Measured properties

| formula | saturation moment per atom [μB], measured |
|---|---|
| Fe0.94Sn0.06 (extrapolated to 0 K) | 2.16 |
| Fe (Im-3m, bcc, ground state) | 2.2 |
| Gd (hcp) | 7.63 |
| Ni45Co5Mn36.5In13.5 (polycrystal, austenite (A phase), ferromagnetic austenite phase, field-induced from martensite at low temperature) | 1.76 |
| Lu2Fe17 | 1.78 |
| Nd2Co12Si2B (295 K) | 0.618 |
| CoCr2O4 (at 7400 Oe, 4.2 K) | 0.029 |
| Dy (α, at ~0 K, along a) | 10.33 |
| Sr2FeMoO6 (I4/m, polycrystal, double perovskite, tetragonal I4/m, 78.07% Fe/Mo order, 5 K) | 0.218 |
| Co (P63/mmc, hcp, bulk) | 1.7 |
| BaFe12O19 (magnetoplumbite) | 0.625 |
| Eu2SiO4 (powder, orthorhombic, 0 K) | 1.71 |
| HoFe0.8Mn1.2 (Fd-3m, powder, C15 (MgCu2 type), 4.2 K) | 2.57 |
| Y2Co7 | 0.822 |
| Pr2Fe2Co12B (powder, extrapolated to 1/H = 0, 77 K) | 1.55 |
| NdIr2 (Fd-3m, cubic Laves) | 0.49 |
| Ni0.963Si0.037 | 0.48 |
| CoFe2O4 (Fd-3m, spinel, 0 K) | 0.524 |
| NiMnSb (F-43m, C1b) | 1.28 |
| MnFeCrO4 | 0.0357 |
| Tb3Ni7B2 (P63/mmc, at 7 T, 4.2 K) | 2.22 |
| Y2Fe14B (300 K) | 1.62 |
| La0.7Sr0.2Na0.1MnO3 (spontaneous magnetisation at low temperature) | 0.696 |
| Mg0.71Fe2.21O4 (spinel, ionic distribution with lower magnetisation, 0 K) | 0.27 |